composition & method & Debye temperature [K] \\
\hline
NbSi2 (film, Bloch-Grüneisen fit with parallel resistor, resistivity) & experiment & 545 \\